Laboratory data

When Al2Si4O10(OH)2 (at 589 nm, pyrophyllite, anisotropic crystal) is measured, the refractive index is 1.59.
When CdGeAs2 (I-42d, at 10600 nm, chalcopyrite, along c) is measured, the refractive index is 3.59.